Laboratory data

Experiment gives Li (Im-3m, bcc, adiabatic, 195 K) an elastic constant C44 of 9.6 GPa.
Experiments find that B (trigonal, 298 K) has an elastic constant C44 of 198 GPa.